When ZnO (in the basal plane, 298 K) is measured, the refractive index is 2.008.